Values from experiment

composition & method & Schottky barrier for electrons [eV] \\
\hline
SiC (P63mc, 4H, n-type epilayer, ideality factor about 1, with Ni) & experiment & 1.63 \\
GaAs ((100) face, n-type, as-deposited at 350-400 C, with ScAs) & experiment & 0.81 \\
Ga2O3 ((010) face, β, with Pt, 300 K) & experiment & 1.53 \\
CdTe (n-type; average where reported values spread, with Ag, 300 K) & experiment & 0.8 \\
Si (n-type, cleaved surface, with Al) & experiment & 0.7 \\
Ga2O3 (film, β, sputtered film annealed at 900 C, ideality factor 1.67, with Ni, 298 K) & experiment & 1.04 \\
Si ((111) face, (1x1)i interface, mean homogeneous barrier from patchy-contact fit of 68 diodes, with Pb, 298 K) & experiment & 0.724 \\
ZnO (Ag/ZnO/Al diode, ideality factor 3.75, with Ag) & experiment & 0.67 \\
GaAs (n-type, atomically clean MBE surface, approximate value, with Al) & experiment & 0.67 \\
Si (n-type, with RhSi) & experiment & 0.69 \\
SiC (P63mc, film, (0001) face, 4H, n-type, metal sputtered at 200 C, with Pt) & experiment & 1.39 \\
GaN (film, Ga-face, Mg-compensated n-type epilayer, ideality factor 1.03, with Ni, 298 K) & experiment & 0.79 \\
TiO2 (P42/mnm, rutile, n-type, in air, with Rh) & experiment & 0.6 \\
GaAs ((110) face, n-type, air-exposed cleaved surface, after 370 C anneal, with Ag, I-V) & experiment & 0.79 \\
Si (n-type Si, with NiSi2) & experiment & 0.7 \\
GaN ((0001) face, n-type, chemically cleaned, air-exposed, with Pt) & experiment & 1.1 \\